Laboratory data

- LaB6: plasma energy (measured) 4.3 eV